{"formula": "V3B2", "source": "measured", "unit cell": "a = 5.746 Å, c = 3.032 Å"}
{"formula": "CsHgBr3 (perovskite)", "source": "measured", "unit cell": "a = 5.77 Å"}
{"formula": "Hg(OH)F", "source": "measured", "unit cell": "a = 4.957 Å, b = 5.904 Å, c = 6.863 Å"}
{"formula": "NaPrF4 (Fm-3m, fluorite, high-temperature form)", "source": "measured", "unit cell": "a = 5.695 Å"}
{"formula": "Cu2(OH)3Br (II, setting with c as layer stacking axis)", "source": "measured", "unit cell": "a = 5.64 Å, c = 6.06 Å"}
{"formula": "Li2Mg(NH)2 (Fm-3m, γ, face-centred cubic, high-temperature phase, above 500 C)", "source": "measured", "unit cell": "a = 5.099 Å"}
{"formula": "Sb2Tl7 (bcc-type, more or less ordered, tripled bcc supercell)", "source": "measured", "unit cell": "a = 11.59 Å"}
{"formula": "LiBi (P4/mmm, tetragonally distorted CsCl (AuCu type), CsCl-like cell, one formula unit)", "source": "measured", "unit cell": "a = 3.361 Å"}
{"formula": "UO2 (Fm-3m, uraninite)", "source": "measured", "unit cell": "a = 5.449 Å"}
{"formula": "Cu3Sn (Fm-3m, D0_3)", "source": "measured", "unit cell": "a = 6.117 Å"}
{"formula": "AlBeB (F-43m, MgAgAs type)", "source": "measured", "unit cell": "a = 4.93 Å"}
{"formula": "AgSbS2 (monoclinic, short axis taken as c, 298 K)", "source": "measured", "unit cell": "a = 12.86 Å, b = 13.22 Å, c = 4.41 Å"}
{"formula": "Mo3Sb7 (Im-3m, Ir3Ge7 type)", "source": "measured", "unit cell": "a = 9.591 Å"}
{"formula": "Ni2Si (P63/mmc, θ (Ni2In type))", "source": "measured", "unit cell": "a = 3.805 Å, c = 4.89 Å"}
{"formula": "Nd (α, 293 K)", "source": "measured", "unit cell": "a = 3.657 Å"}
{"formula": "Li2PdO2 (orthorhombic)", "source": "measured", "unit cell": "a = 3.74 Å, b = 2.98 Å, c = 9.35 Å"}
{"formula": "Mg4Zn7 (β'1, monoclinic, precipitate in Mg alloy, unique axis c)", "source": "measured", "unit cell": "a = 26 Å, b = 14.3 Å, c = 5.2 Å"}
{"formula": "LiNiSO4F (triclinic)", "source": "measured", "unit cell": "a = 5.143 Å, b = 5.323 Å, c = 7.14 Å"}
{"formula": "Lu (293 K)", "source": "measured", "unit cell": "a = 3.5 Å, c = 5.5 Å"}
{"formula": "TiCl3 (α)", "source": "measured", "unit cell": "a = 6.122 Å, c = 17.52 Å"}
{"formula": "Na2SeO4", "source": "measured", "unit cell": "a = 6.099 Å, b = 12.59 Å, c = 10.163 Å"}
{"formula": "AlPO4(H2O)2 (metavariscite)", "source": "measured", "unit cell": "a = 8.47 Å, b = 9.47 Å, c = 5.16 Å"}
{"formula": "Al2S3 (β)", "source": "measured", "unit cell": "a = 3.58 Å, c = 5.83 Å"}
{"formula": "B2Se3 (monoclinic, 300 K)", "source": "measured", "unit cell": "a = 4.06 Å, b = 38.6 Å, c = 10.43 Å"}